Experimental results

Measurements on EuOs4As12 (Im-3, filled skutterudite) yield a unit cell of a = 8.55 Å.
By experiment, one obtains for USi (orthorhombic) a unit cell of a = 5.66 Å, b = 7.66 Å, c = 3.92 Å.
Measurements on MgSb2O6 (P42/mnm, trirutile) yield a unit cell of a = 4.63 Å, c = 9.21 Å.
Measurements on NaAl3(PO4)2(OH)4 (brazilianite) yield a unit cell of a = 11.233 Å, b = 10.142 Å, c = 7.097 Å.
By experiment, one obtains for Mg6Al2(CO3)(OH)16(H2O)4 (R-3m, hydrotalcite) a unit cell of a = 6.151 Å, c = 46.5 Å.
By experiment, one obtains for VO2 (P4/ncc, VO2 (A_L)) a unit cell of a = 8.44 Å.
Measurements on Ba3SiS5 (orthorhombic) yield a unit cell of a = 12.121 Å, b = 9.527 Å, c = 8.553 Å.
Measurements on MgSiO3 (perovskite, 300 K) yield a unit cell of a = 4.775 Å.
By experiment, one obtains for InAsO4(H2O)2 (yanomamite, orthorhombic) a unit cell of a = 10.446 Å, b = 9.085 Å, c = 10.345 Å.
Measurements on Bi2Sr2Ca2Cu3O10 (2223, average subcell, incommensurately modulated) yield a unit cell of a = 5.41 Å, b = 5.43 Å.
By experiment, one obtains for NaSrPO4 (hexagonal) a unit cell of a = 10.67 Å, c = 5.82 Å.
Measurements on RbCl (powder, cubic, 298 K) yield a unit cell of a = 6.594 Å.
Measurements on Sn (β) yield a unit cell of a = 5.83 Å, c = 3.18 Å.
By experiment, one obtains for NH4ZnF3 (powder) a unit cell of a = 4.12 Å.
Measurements on Mg3BPO7 (α (orthorhombic)) yield a unit cell of c = 12.558 Å.
Measurements on Cs2ZnSn3S8 (α, monoclinic) yield a unit cell of a = 7.529 Å, b = 17.688 Å, c = 12.477 Å.
By experiment, one obtains for Al2Sr (orthorhombic) a unit cell of a = 7.92 Å, b = 4.84 Å, c = 7.99 Å.
By experiment, one obtains for Pr(OH)3 (P63/m, hexagonal) a unit cell of a = 6.454 Å, c = 3.772 Å.
By experiment, one obtains for Ca2Fe2O5 a unit cell of a = 5.597 Å, b = 14.763 Å, c = 5.427 Å.
Measurements on Ni2P (P-62m, Ni2P type, annealed at 700 C, with Ni12P5) yield a unit cell of a = 5.865 Å, c = 3.39 Å.
Measurements on Al75Cu10Ni15 (decagonal quasicrystal, period along tenfold axis, rounded, along c) yield a unit cell of c = 4 Å.
By experiment, one obtains for BaTaO2N (Pm-3m, perovskite) a unit cell of a = 4.113 Å.
Measurements on CoNH4(PO3)3 (R3, rhombohedral) yield a unit cell of a = 10.264 Å, c = 7.119 Å.
By experiment, one obtains for Ba3NiNb2O9 (Pm-3m, cubic perovskite, simple perovskite cell with one ABO3 unit) a unit cell of a = 4.065 Å.
By experiment, one obtains for Sr2LaFe3O8 (powder, oxygen-deficient perovskite type) a unit cell of a = 5.51 Å, b = 11.884 Å, c = 5.603 Å.
Measurements on Ce2Sc3Si4 (orthorhombic) yield a unit cell of a = 7.248 Å, b = 14.255 Å, c = 7.551 Å.
Measurements on TlCl (298 K) yield a unit cell of a = 3.842 Å.
Measurements on HgBa2Ca3Cu4O10 (P4/mmm, Hg-1234, Hg site occupancy 0.79) yield a unit cell of a = 3.85 Å, c = 18.93 Å.
Measurements on K4Fe(CN)6(H2O)3 (monoclinic, phase II, 183 K) yield a unit cell of a = 9.35 Å, b = 16.7 Å, c = 9.37 Å.
Measurements on Sr(VO)3(P2O7)2 yield a unit cell of a = 7.594 Å, b = 10.075 Å, c = 16.291 Å.
Measurements on Cr2Zr (P63/mmc, MgZn2 type (C14), low-temperature phase) yield a unit cell of a = 5.102 Å, c = 8.23 Å.
Measurements on Pd (Fm-3m, fcc, 298 K) yield a unit cell of a = 3.89 Å.